Reported measurements

| compound | Young's modulus [GPa], experimental |
|---|---|
| Si3N4 (ceramic, hot-pressed, density 3.12 g/cm3, 298 K) | 320 |
| Hf (polycrystal, 298 K) | 137 |
| SiC (film, CVD film, averaged value) | 331 |
| Fe80P13C7 (amorphous, 298 K) | 122 |